Laboratory data

compound & method & formation enthalpy [kJ/mol] \\
\hline
NiSb (P63/mmc, B8, 298 K) & experiment & -84 \\
SnS (298 K) & experiment & -102 \\
ZrC (298 K) & experiment & -184 \\
VC (Fm-3m, NaCl type) & experiment & -101 \\